Laboratory data

- Mg (adiabatic, 298 K): elastic constant C33 (experimental) 61.7 GPa
- Ba2NaNb5O15: elastic constant C33 (experimental) 135 GPa
- SiO2 (α, 298 K): elastic constant C33 (experimental) 106.1 GPa
- MgSiO3 (enstatite, 298 K): elastic constant C33 (experimental) 214 GPa
- Sc (P63/mmc, α, close-packed hexagonal, 300 K): elastic constant C33 (experimental) 105.1 GPa
- GaN (P63mc, wurtzite, 298 K): elastic constant C33 (experimental) 390 GPa
- PbMoO4 (wulfenite, 298 K): elastic constant C33 (experimental) 95 GPa
- H2 (solid, deuterium (D2), 4.2 K): elastic constant C33 (experimental) 1.02 GPa
- SiO2 (β-quartz, 1000 K): elastic constant C33 (experimental) 121.4 GPa
- FeSiO3 (ferrosilite, 298 K): elastic constant C33 (experimental) 175 GPa
- Hg2Cl2 (calomel, 293 K): elastic constant C33 (experimental) 80.4 GPa
- CdS (hexagonal, class 6mm): elastic constant C33 (experimental) 93.8 GPa